Reported measurements

As measured, NbN (12.7% N, load 50 g) is found to have a microindentation hardness of 1400 kgf/mm². Nb0.958O0.042 (H50, oxygen dissolved in Nb wire) was studied experimentally, and its microindentation hardness equals 480 kgf/mm². NbSi2 (P6222, CrSi2 type, 100 g load) was studied experimentally, and its microindentation hardness equals 1050 kgf/mm². Ni (film, deposited at 425 °C, grain size 19 um, 298 K) was studied experimentally, and its microindentation hardness equals 109 kgf/mm². TiN (cubic) was studied experimentally, and its microindentation hardness equals 1990 kgf/mm². Zr (α) was studied experimentally, and its microindentation hardness equals 80 kgf/mm². V3Si0.72Ga0.28 (Pm-3n, Cr3Si type, maximum in V3Si-V3Ga series, approximately 7 at.% Ga) was studied experimentally, and its microindentation hardness equals 1680 kgf/mm². As measured, Si (silicon grains in cast Cu-Si alloy) is found to have a microindentation hardness of 1000 kgf/mm². As measured, Y5Ge3 is found to have a microindentation hardness of 987 kgf/mm². InSb0.9Te0.1 (F-43m, polycrystal, zincblende) was studied experimentally, and its microindentation hardness equals 229 kgf/mm². As measured, Si (300 K) is found to have a microindentation hardness of 1120 kgf/mm². VC (film, vapour-deposited at 550 C) was studied experimentally, and its microindentation hardness equals 2350 kgf/mm².